Another example is CaGa2S4, with a gap of 4.2 eV.

With a gap of 2.34 eV, Ce2SiS5 is a semiconductor.

For Cu2SrGeS4, the gap is 2.8 eV.

Take the gap of Pb7S2Br10 to be 2.0 eV.